| compound | core-level binding energy [eV], measured |
|---|---|
| Cr (2p3/2, for Cr) | 573.9 |
| MgF2 (2p, for Mg) | 50.95 |
| Ce(NO3)3(H2O)6 (Ce 3d, for Ce) | 883.3 |
| AlF1.4(OH)1.6(H2O)1 (powder, pyrochlore, Al 2s, charge reference C 1s 285 eV, for Al) | 120.4 |
| BiOCl (powder, 2p3/2, for Cl) | 197.8 |
| Sr (3p1/2, for Sr) | 279.7 |
| Ni (film, Ni 2p, main metal peak, electroplated on carbon fibre, for Ni) | 852.7 |
| InAs (3d, for As) | 41.3 |
| Os (3d5/2, for Os) | 1960 |
| Fe3O4 (1s, for O) | 530.1 |
| Tm (4d, unsplit, for Tm) | 180 |
| Yb (4d5/2, for Yb) | 182.7 |
| Ca(OH)2 (O 1s, hydroxyl O, in CaO-based mixed powder, for O) | 531.18 |
| Pd (3d5/2, for Pd, 298 K) | 335.4 |
| SiO2 (O 1s, for O) | 532.4 |